Experimental results

Ge (smallest effective mass) by measurement -> electron mass 0.08 m_e